{"formula": "Ba4Cd3Tb2S10 (orthorhombic)", "source": "lab-measured", "unit cell": "a = 4.164 Å, b = 17.916 Å, c = 26.581 Å"}
{"formula": "Cs2SnBr6 (Fm-3m, K2PtCl6 type (J1_1))", "source": "lab-measured", "unit cell": "a = 10.79 Å"}
{"formula": "MgSO4(H2O)5 (pentahydrite)", "source": "lab-measured", "unit cell": "a = 6.335 Å, b = 10.55 Å, c = 6.075 Å"}
{"formula": "CsI (Pm-3m, powder, CsCl type, 300 K)", "source": "lab-measured", "unit cell": "a = 4.567 Å"}
{"formula": "ReCl3 (R-3m, high-temperature form, hexagonal axes)", "source": "lab-measured", "unit cell": "a = 10.33 Å, c = 20.36 Å"}
{"formula": "ZrC0.95 (Fm-3m, NaCl type)", "source": "lab-measured", "unit cell": "a = 4.698 Å"}
{"formula": "Hg3TeBr4 (orthorhombic, alternative smaller cell)", "source": "lab-measured", "unit cell": "a = 6.723 Å, b = 12.027 Å, c = 12.62 Å"}
{"formula": "Rb2ErCl5 (powder, Cs2DyCl5 type)", "source": "lab-measured", "unit cell": "a = 14.666 Å, b = 9.513 Å, c = 7.274 Å"}
{"formula": "K2Mo6S6 (P63/m)", "source": "lab-measured", "unit cell": "c = 4.41 Å"}
{"formula": "In2O3 (Ia-3, cubic bixbyite, melt-grown)", "source": "lab-measured", "unit cell": "a = 10.121 Å"}
{"formula": "HfB2 (hexagonal, given as Burgers vector equal to a)", "source": "lab-measured", "unit cell": "a = 3.14 Å"}
{"formula": "In2O3 (film, cubic, spray-pyrolysed, 0.025 mol/l In in solution)", "source": "lab-measured", "unit cell": "a = 10.12 Å"}
{"formula": "SiO2 (P6422, β-quartz)", "source": "lab-measured", "unit cell": "a = 5 Å, c = 5.46 Å"}
{"formula": "KCe(SO4)2 (powder, triclinic)", "source": "lab-measured", "unit cell": "a = 6.976 Å, b = 5.416 Å, c = 8.478 Å"}
{"formula": "CsPdInF6 (Fd-3m, RbNiCrF6 type)", "source": "lab-measured", "unit cell": "a = 10.89 Å"}
{"formula": "KHF2 (cubic, high-temperature phase above 196 C)", "source": "lab-measured", "unit cell": "a = 6.36 Å"}
{"formula": "ZnGa2Se4 (tetragonal)", "source": "lab-measured", "unit cell": "c = 10.999 Å"}
{"formula": "CaSO4(H2O)2 (gypsum, A2/n setting)", "source": "lab-measured", "unit cell": "a = 5.68 Å, c = 6.29 Å"}
{"formula": "Ca2Al3Si4 (prepared under high pressure)", "source": "lab-measured", "unit cell": "a = 5.885 Å, b = 14.973 Å, c = 7.797 Å"}
{"formula": "EuRu4P12 (Im-3, filled skutterudite)", "source": "lab-measured", "unit cell": "a = 8.041 Å"}
{"formula": "TiH2 (Fm-3m, δ hydride, face-centered cubic, stoichiometry close to TiH2)", "source": "lab-measured", "unit cell": "a = 4.43 Å"}
{"formula": "KMn0.9Ni0.1F3 (cubic, 204.2 K)", "source": "lab-measured", "unit cell": "a = 4.168 Å"}
{"formula": "SiO2 (Fd-3, dodecasil-3C)", "source": "lab-measured", "unit cell": "a = 19.402 Å"}
{"formula": "AgBiSe2 (P-3m1, bohdanowiczite)", "source": "lab-measured", "unit cell": "a = 4.183 Å, c = 19.561 Å"}
{"formula": "Mn0.86Zn0.14Te (F-43m, zincblende, solubility-limit composition)", "source": "lab-measured", "unit cell": "a = 6.262 Å"}
{"formula": "LaGa0.80Sn0.20Sb2 (SmGaSb2 type)", "source": "lab-measured", "unit cell": "a = 4.382 Å, b = 22.909 Å, c = 4.403 Å"}
{"formula": "TlCu3.99Se3", "source": "lab-measured", "unit cell": "a = 12.431 Å, b = 12.8 Å, c = 3.935 Å"}
{"formula": "Al0.9988Zr0.0012 (polycrystal, 0.4 wt% Zr, after high-pressure torsion at room temperature)", "source": "lab-measured", "unit cell": "a = 4.051 Å"}
{"formula": "Na2Se (Fm-3m, anti-fluorite, 298 K)", "source": "lab-measured", "unit cell": "a = 6.825 Å"}
{"formula": "Hf2InC (P63/mmc, Cr2AlC type)", "source": "lab-measured", "unit cell": "c = 14.73 Å"}
{"formula": "KAlSi3O8 (I4/m, powder, hollandite)", "source": "lab-measured", "unit cell": "a = 9.38 Å"}
{"formula": "MgAl0.12Mn1.88O4 (tetragonal spinel)", "source": "lab-measured", "unit cell": "a = 8.11 Å, c = 8.94 Å"}